Laboratory data

When SmS (cubic, 298 K) is measured, the standard entropy is 81 J/(mol K).
When Zn (distorted hcp, 298 K) is measured, the standard entropy is 42 J/(mol K).
Researchers measured Fe2O3 (hematite, 298 K) and found that its standard entropy is 87 J/(mol K).
Researchers measured Ca(BrO3)2 and found that its standard entropy is 228 J/(mol K).
Researchers measured CuO (monoclinic, 298 K) and found that its standard entropy is 44 J/(mol K).
When GaSb (298 K) is measured, the standard entropy is 77 J/(mol K).
Researchers measured Al2SiO5 (Pnma, sillimanite, 298.15 K) and found that its standard entropy is 95 J/(mol K).
When NaI (298 K) is measured, the standard entropy is 99 J/(mol K).
Researchers measured MnO (manganosite, 298 K) and found that its standard entropy is 60 J/(mol K).
Researchers measured PbSeO4 (298.15 K) and found that its standard entropy is 168 J/(mol K).
When SiO2 (C2/c, coesite, assessed from calorimetry and phase equilibria, 298 K) is measured, the standard entropy is 40 J/(mol K).
When Cu2O (298 K) is measured, the standard entropy is 92 J/(mol K).
Researchers measured TaB2 (298 K) and found that its standard entropy is 44 J/(mol K).
When NaFeO2 (298 K) is measured, the standard entropy is 88 J/(mol K).
Researchers measured TiCl3 (α, 298 K) and found that its standard entropy is 140 J/(mol K).
Researchers measured AsI3 (298 K) and found that its standard entropy is 213 J/(mol K).
When Ga (α, orthorhombic, 298 K) is measured, the standard entropy is 41 J/(mol K).
Researchers measured S (298 K) and found that its standard entropy is 32 J/(mol K).
When Mg5Al2Si3O10(OH)8 (clinochlore, 298.15 K) is measured, the standard entropy is 410 J/(mol K).
Researchers measured Ca2SiO4 (P21/c, larnite, 298 K) and found that its standard entropy is 128 J/(mol K).
Researchers measured CaHPO4 (triclinic) and found that its standard entropy is 111 J/(mol K).
Researchers measured CuSO4(H2O)3 (Cc, bonattite, 298.15 K) and found that its standard entropy is 221 J/(mol K).
Researchers measured K2CrO4 (orthorhombic, 298 K) and found that its standard entropy is 200 J/(mol K).
Researchers measured BaO (298.15 K) and found that its standard entropy is 72 J/(mol K).
When Na2Si2O5 (orthorhombic, 298 K) is measured, the standard entropy is 165 J/(mol K).
When KTcO4 (298 K) is measured, the standard entropy is 165 J/(mol K).
Researchers measured Au(OH)3 (298 K) and found that its standard entropy is 190 J/(mol K).
Researchers measured UO3 (β, 298 K) and found that its standard entropy is 96 J/(mol K).
When Re (hexagonal, 298 K) is measured, the standard entropy is 37 J/(mol K).
When B (amorphous, 298 K) is measured, the standard entropy is 6.5 J/(mol K).
Researchers measured ZnS (298 K) and found that its standard entropy is 58 J/(mol K).
Researchers measured Be2SiO4 (R-3, phenacite, 298 K) and found that its standard entropy is 64 J/(mol K).